By experiment, one obtains for U (beta, for H, 971 to 1023 K) a diffusion prefactor D0 of 0.00033 cm²/s.
Measurements on PbSe (doped 0.5 mol% Ag2Se, for Pb) yield a diffusion prefactor D0 of 4.5e-07 cm²/s.
By experiment, one obtains for Si (vacancy mechanism term, dominant below 900 C, for Si) a diffusion prefactor D0 of 0.0023 cm²/s.
Measurements on Fe (Im-3m, α (bcc), for H) yield a diffusion prefactor D0 of 0.0022 cm²/s.
By experiment, one obtains for AgI (for Cu, 453 to 703 K) a diffusion prefactor D0 of 0.00016 cm²/s.
By experiment, one obtains for Si (intrinsic, neutral vacancy term, for Si) a diffusion prefactor D0 of 0.015 cm²/s.
Measurements on Ge (for In) yield a diffusion prefactor D0 of 18000 cm²/s.
Measurements on Si (for Te, 1173 to 1523 K) yield a diffusion prefactor D0 of 0.5 cm²/s.
Measurements on UO2.063 (powder, for O, 593 to 773 K) yield a diffusion prefactor D0 of 0.0021 cm²/s.
By experiment, one obtains for CsCl (pure and Ba2+ doped, for Cl, 633 to 733 K) a diffusion prefactor D0 of 1.64 cm²/s.
Measurements on Pd0.6Ag0.4 (foil not annealed, for H) yield a diffusion prefactor D0 of 0.0019 cm²/s.
By experiment, one obtains for Ge (for Ge, 1003 to 1189 K) a diffusion prefactor D0 of 44 cm²/s.
Measurements on Nb (Im-3m, bcc, high-temperature term of two-exponential fit, for Nb) yield a diffusion prefactor D0 of 3.7 cm²/s.
Measurements on Zr (β, for He, 1273 to 1673 K) yield a diffusion prefactor D0 of 0.00023 cm²/s.
Measurements on Si (for As) yield a diffusion prefactor D0 of 23 cm²/s.
Measurements on Fe (applied at 1000 C, for C) yield a diffusion prefactor D0 of 0.2 cm²/s.